Measured properties

composition, source, zone-centre LO phonon [THz]
AlAs (cubic), experimental, 12
Si (degenerate LO and TO at zone centre), experimental, 16
PbTe, experimental, 3.2
"FeO (Fm-3m, rocksalt, nonstoichiometric Fe1-xO)", experimental, 16
"GaAs (n- and p-doped, 2e18 cm-3)", experimental, 8.8